| Crystal | $E_g$ (eV) |
|---|---|
| Ag₂Mo₃Te₃O₁₆ | 2.85 |
| AgAlP₂Se₆ | 2.42 |
| AgI (wurtzite) | 3.0 |
| Ag₂BaSiS₄ | 2.2 |